Experimental results

LiNbO3 (R3c, d32) by measurement -> second-harmonic coefficient -4.3 pm/V
KH2PO4 (point group -42m, chi(2) zxy element, chi = 2d) by measurement -> second-harmonic coefficient 0.94 pm/V
K3Li2Nb5O15 (at 1064 nm, tetragonal, class 4mm, d31) by measurement -> second-harmonic coefficient 6.18 pm/V
LiNbO3 (d15) by measurement -> second-harmonic coefficient 5.2 pm/V